Measured properties

- Y2Fe17N3 (P63/mmc, Th2Ni17 type): Curie temperature (experimental) 694 K
- Co2FeSi (full Heusler): Curie temperature (experimental) 1100 K
- Fe88B12 (crystalline alloy): Curie temperature (experimental) 878 K
- La0.5Sm0.1Sr0.4Mn0.9In0.1O3: Curie temperature (experimental) 261 K
- PrFe4As12 (Im-3, filled skutterudite): Curie temperature (experimental) 18 K
- GdNi: Curie temperature (experimental) 72 K
- Tl2Mn2O7 (Fd-3m, pyrochlore, approximate value): Curie temperature (experimental) 120 K
- Ni50Mn17.5Cu7.5Ga23.75Ge1.25 (approximate; first-order, coincides with martensitic transformation): Curie temperature (experimental) 317 K
- Fe2O3 (γ, 2D thin layers): Curie temperature (experimental) 950 K
- CsMn0.6Ni0.4F3: Curie temperature (experimental) 50 K
- La0.667Ca0.333Mn0.9Fe0.1O3 (Pnma, powder, orthorhombic perovskite, in 500 Oe): Curie temperature (experimental) 160 K
- Ni56Fe44 (fcc): Curie temperature (experimental) 825 K